Values from experiment

formula	unit cell (measured)
Fe(OH)Cl (β, β-Zn(OH)Cl type)	a = 5.93 Å, b = 6.66 Å, c = 11.33 Å
NbAl3 (tetragonal)	a = 5.43 Å, c = 8.58 Å
SiO2 (high-tridymite, high-temperature hexagonal form)	a = 5.05 Å, c = 8.26 Å
Nb0.471Ti0.223Zr0.306 (Im-3m, β (bcc))	a = 3.35 Å
RbFe3(SO4)2(OH)6 (rubidium jarosite, synthetic)	a = 7.32 Å
MgCr2O4 (Fd-3m, H1_1 (spinel type))	a = 8.32 Å
La0.91Ce0.09FeO3 (powder, 298 K)	a = 5.56 Å, b = 7.85 Å, c = 5.55 Å
(NH4)3Tc2Cl8(H2O)2	a = 13.04 Å, c = 8.4 Å
Ca10(PO4)5.7(VO4)0.3(OH)2 (P63/m, apatite)	a = 9.43 Å, c = 6.89 Å
K2TiF6 (J1_13 type)	a = 5.72 Å, c = 4.66 Å
UO3 (γ)	a = 9.81 Å, b = 19.93 Å, c = 9.71 Å
Cu3Au (Cu3Au I, 291 K)	a = 3.75 Å
Cu1.70Cd0.05Te (hexagonal, low-temperature hexagonal phase, stable up to about 300 C)	a = 8.34 Å, c = 21.65 Å
SrTiO3 (cubic perovskite)	a = 3.9 Å
KCN (pyrite-like)	a = 6.51 Å
(NH4)3CoCl5 (powder)	a = 8.71 Å, b = 9.91 Å, c = 12.67 Å
AuZr2 (I4/mmm, C11b)	a = 3.28 Å, c = 11.6 Å
CuI (hP4)	a = 4.31 Å
Ni3(SO4)2(OH)2(H2O)2 (orthorhombic, Pbcm cell setting)	a = 7.15 Å, b = 9.68 Å, c = 12.66 Å
SNBr0.4 (brominated (SN)x)	a = 3.86 Å, c = 7.72 Å
CuS (P63/mmc, covellite)	a = 3.76 Å, c = 16.2 Å
Al2S3 (P63mc, hexagonal)	a = 6.44 Å, c = 17.87 Å
Na2Al2Si3O10 (metanatrolite, dehydrated natrolite, 773 K)	a = 16.74 Å, b = 17.62 Å, c = 6.47 Å
SnTe (Fm-3m, β, cubic)	a = 6.33 Å
CsCdPrSe3 (orthorhombic, 153 K)	a = 4.36 Å, b = 15.75 Å, c = 11.35 Å
MnPO4 (purpurite)	a = 4.76 Å, b = 9.68 Å, c = 5.82 Å
Mn3Ga (I4/mmm, film, D0_22, on SrTiO3 (001))	a = 3.92 Å, c = 7.08 Å
ThPt4Ge12 (Im-3, filled skutterudite)	a = 8.59 Å
ZrN (Fm-3m, cubic)	a = 4.57 Å
Cu5FeS4 (high-bornite, cubic, natural specimen, 413 K)	a = 5.5 Å
Fe16N2 (α'')	a = 5.72 Å, c = 6.29 Å
AlP (F-43m, zincblende, 77 K)	a = 5.47 Å